CuHo3GeSe7 (hexagonal) by measurement -> unit cell c = 6.061 Å
(SnSe)1.16(NbSe2)1 (orthorhombic misfit layer compound, NbSe2 sublattice) by measurement -> unit cell a = 3.441 Å, b = 5.971 Å, c = 24.572 Å
ErBa2Cu3O6.08 (P4/mmm, tetragonal, 10 K) by measurement -> unit cell a = 3.85 Å, c = 11.789 Å
Mn3O4 (tetragonal spinel) by measurement -> unit cell c = 9.45 Å
SiO2 (silica-ZSM-11 (MEL), porosil framework, may contain organic template) by measurement -> unit cell a = 20.1 Å, c = 13.4 Å
Li2S (Fm-3m, fluorite) by measurement -> unit cell a = 5.7 Å
TmIr2 (Fd-3m, MgCu2 type (C15)) by measurement -> unit cell a = 7.478 Å
K2RbPrF7 (cubic, (NH4)3ZrF7 type) by measurement -> unit cell a = 9.288 Å